Experimental results

When Ti (from single-crystal compliance constants, in the basal plane) is measured, the Young's modulus is 100 GPa. Researchers measured SiC (polycrystal, β, chemical vapor infiltrated matrix phase in SiC/SiC composite) and found that its Young's modulus is 439.1 GPa. Researchers measured Mg84Sr1Ni15 (amorphous) and found that its Young's modulus is 40 GPa. When Cu0.706Zn0.294 (30 wt% Zn) is measured, the Young's modulus is 114 GPa.